Measured properties

## Fe2Mo6S8 (P-1, triclinic, mean distance, for Mo-S)
Experimental results
bond length: 2.47 Å

## Cu3PS2.36Se1.64 (Cu2 to mixed chalcogen site 2, for Cu-(S,Se))
Experimental results
bond length: 2.324 Å

## ZnMoO4(H2O)2 (P21, mean, to molybdate oxygens, for Zn-O)
Experimental results
bond length: 2.081 Å

## AgTlSe2 (shortest of four Tl-Se distances, for Tl-Se)
Experimental results
bond length: 3.11 Å

## Ba(N3)2 (P21/m, mean within first azide group, N(1) centre, for N-N)
Experimental results
bond length: 1.19 Å

## ZnF2(Pb5(CrO4)3SiO4)2 (P-1, hemihedrite, Cr(1)-O(1), for Cr-O)
Experimental results
bond length: 1.65 Å

## NaN3 (for Na-N)
Experimental results
bond length: 2.48 Å

## AlN (P63mc, wurtzite, average over the four bonds, for Al-N)
Experimental results
bond length: 1.893 Å

## SbF3 (three short bonds, for Sb-F)
Experimental results
bond length: 1.92 Å

## Th (for Th-Th, 298 K)
Experimental results
bond length: 3.595 Å

## ZnS (P63mc, wurtzite, one shorter bond, for Zn-S, along c)
Experimental results
bond length: 2.323 Å

## NaAlSi3O8 (low albite, mean of four bonds, tetrahedral Al site T10, for Al-O)
Experimental results
bond length: 1.75 Å

## K3CrO8 (I-42m, longer of two Cr-O distances, refined structure, for Cr-O)
Experimental results
bond length: 1.944 Å

## K2Pb2Ge2O7 (P-3, bridging Ge-O(Ge) bond, for Ge-O)
Experimental results
bond length: 1.69 Å

## SnO2 (P42/mnm, rutile type, mean over MO6 octahedron, for Sn-O)
Experimental results
bond length: 2.054 Å

## CsBr (for Cs-Br)
Experimental results
bond length: 3.71 Å

## CaO (Fm-3m, NaCl type, bulk (100) interlayer spacing, for Ca-O)
Experimental results
bond length: 2.406 Å

## ErBO3 (C2/c, π, pseudowollastonite type, mean of eight bonds, Er2 site, for Er-O, 293 K)
Experimental results
bond length: 2.359 Å

## Pr1.2Sr1.8Mn2O7 (polycrystal, apical Mn-O(2), for Mn-O, 298 K)
Experimental results
bond length: 2.035 Å

## Er2FeC4 (Ibam, powder, for C-C)
Experimental results
bond length: 1.33 Å

## Sr(AgI2)2(H2O)8 (in AgI2 chain, for Ag-I)
Experimental results
bond length: 2.879 Å

## HgF2 (for Hg-F)
Experimental results
bond length: 2.4 Å

## La (hcp, for La-La, 298 K)
Experimental results
bond length: 3.8 Å

## Rb5I(I3)(BiI6)(H2O)2 (R-3m, for Bi-I)
Experimental results
bond length: 3.07 Å